Reported measurements

composition	Schottky barrier for holes (measured) [eV]
Zn3P2 (p-type, as-deposited contact before annealing, ideality factor 3.91, with Mg, 298 K)	0.97
GaSe (with Au)	0.5
Si (with PtSi)	0.2
GaP ((110) face, laterally homogeneous, image-force corrected, with Pt)	0.84
SiC (6H, 300 K value of linear temperature fit, with Ni, 300 K)	2.2
GaP (chemically prepared surface, with Au, 298 K)	0.71
GaAs (vacuum cleaved, with Ag, 77 K)	0.44
GaAs ((110) face, in situ cleaved, p-type, with Ag)	0.38
C (Fd-3m, diamond, chemically cleaned surface, with Au)	1.7
Si (p-type Si, infrared detector diode, with Pd2Si)	0.34
Si (p-type, with Al)	0.58
AlSb ((110) face, p-type, atomically clean surface, with Au, 300 K)	0.55